Experimental results

| compound | activation energy of diffusion [kJ/mol], measured |
|---|---|
| NiO (representative literature value, for Ni) | 251 |
| Fe0.887Ni0.113 (for Fe, 1273 to 1473 K) | 278.8 |
| Fe (fcc, for Fe) | 283.82 |
| Zn (for Ni, in the basal plane, 563 to 663 K) | 121 |
| Fe (fcc, for Ni) | 275.88 |
| Cu (dilute, for Pb) | 182 |
| Be (polycrystal, for V, 1173 to 1423 K) | 243 |
| Be (P63/mmc, hcp, self-diffusion, for Be, in the basal plane) | 157 |